| Crystal | Gap (eV) |
|---|---|
| NdGaO3 | 3.8 |
| UNi2Ga | 0 |